[measured] Ga2O3 (β, along [010], 1200 K): linear thermal expansion coefficient = 5.84 10⁻⁶/K
[measured] CaSiO3 (wollastonite, 293 to 473 K): linear thermal expansion coefficient = 6.5 10⁻⁶/K
[measured] Ni (polycrystal, 99.5% commercial purity, 293 to 366 K): linear thermal expansion coefficient = 13.3 10⁻⁶/K
[measured] (ZrO2)0.89(Sc2O3)0.10(CeO2)0.01 (ceramic, approximate value, >98% dense, 293 to 1273 K): linear thermal expansion coefficient = 11 10⁻⁶/K
[measured] Al2O3 (ceramic, 99.8% Al2O3, 293 to 1273 K): linear thermal expansion coefficient = 8.6 10⁻⁶/K
[measured] Ti (293 to 473 K): linear thermal expansion coefficient = 8.82 10⁻⁶/K
[measured] Pu (α, monoclinic, along b, 294 to 377 K): linear thermal expansion coefficient = 72 10⁻⁶/K
[measured] BeO (298 to 373 K): linear thermal expansion coefficient = 6.5 10⁻⁶/K
[measured] Sr2MgMoO6 (perovskite, oxygen-deficient, in air, 691 to 1074 K): linear thermal expansion coefficient = 12.7 10⁻⁶/K
[measured] H2O (ice, 253 K): linear thermal expansion coefficient = 50.5 10⁻⁶/K
[measured] Bi (along c, 293 to 513 K): linear thermal expansion coefficient = 16.2 10⁻⁶/K
[measured] Al2O3 (ceramic, 99% Al2O3 ceramic, 298 to 973 K): linear thermal expansion coefficient = 8 10⁻⁶/K
[measured] GaN (strain-free bulk HVPE, along a, 300 K): linear thermal expansion coefficient = 4.3 10⁻⁶/K
[measured] C (Fd-3m, diamond, at 273 or 293 K): linear thermal expansion coefficient = 1 10⁻⁶/K
[measured] GaAs (300 K): linear thermal expansion coefficient = 5.75 10⁻⁶/K
[measured] TlCl0.6Br0.4 (mixed crystal at melting minimum; percent composition taken as mol%): linear thermal expansion coefficient = 50 10⁻⁶/K
[measured] C (Fd-3m, diamond, natural diamond): linear thermal expansion coefficient = 1.1 10⁻⁶/K
[measured] U (α, along a, 150 K): linear thermal expansion coefficient = 22 10⁻⁶/K
[measured] Ni (at STP): linear thermal expansion coefficient = 13 10⁻⁶/K
[measured] Cu (473 K): linear thermal expansion coefficient = 17 10⁻⁶/K
[measured] Ge28Sb12Se60 (amorphous): linear thermal expansion coefficient = 13.5 10⁻⁶/K
[measured] Mg(OH)2 (P-3m1, brucite, CdI2 type, along c): linear thermal expansion coefficient = 45 10⁻⁶/K
[measured] Mn (complex cubic, 293 to 313 K): linear thermal expansion coefficient = 23 10⁻⁶/K
[measured] Mg (293 to 373 K): linear thermal expansion coefficient = 26 10⁻⁶/K